Measured properties

When Mg2SiO4 (forsterite (olivine)) is measured, the elastic constant C33 is 236.3 GPa.
Researchers measured Ti (hcp) and found that its elastic constant C33 is 181 GPa.